Experimental results

Fe22Pd78 (disordered alloy, for Fe, 298 K) was studied experimentally, and its hyperfine field equals 26.7 T. As measured, Fe2O3 (R-3c, hematite, natural hematite in quarry trachyte, for Fe, 293 K) is found to have a hyperfine field of 50.4 T.